Experimental results

| composition | resistivity [μΩ cm], measured |
|---|---|
| TiN (cubic, 293 K) | 22 |
| ThRh3 (Pm-3m, polycrystal, AuCu3 type, residual resistivity subtracted; about 2% off stoichiometry, Rh-poor, 300 K) | 33 |
| Ti0.978Al0.022 (polycrystal, as-cast, 298 K) | 73 |
| Bi (273 K) | 101 |